Measured properties

[lab-measured] KAlF4 (incongruent): melting point = 575 °C
[lab-measured] Ce2(MoO4)3: melting point = 973 °C
[lab-measured] Ca3GeO5 (incongruent): melting point = 1880 °C
[lab-measured] BeAl2O4: melting point = 1870 °C
[lab-measured] Y2O3: melting point = 2464 °C
[lab-measured] Al6Si2O13 (mullite, incongruent, peritectic temperature): melting point = 1828 °C
[lab-measured] Dy(BrO3)3(H2O)9 (hexagonal): melting point = 78 °C
[lab-measured] PuGa (ι', incongruent): melting point = 979 °C